Laboratory data

By experiment, one obtains for FeF2 (298 K) a formation enthalpy of -169 kcal/mol.

By experiment, one obtains for CdSO4 (291 K) a formation enthalpy of -222 kcal/mol.

Measurements on TlI yield a formation enthalpy of -30 kcal/mol.

Measurements on CoCr2O4 (298 K) yield a formation enthalpy of -342 kcal/mol.